formula	linear thermal expansion coefficient (experimental) [10⁻⁶/K]
Nd	9.98
CdPt(CN)6 (powder, Prussian Blue analogue, 100 to 400 K)	-10.02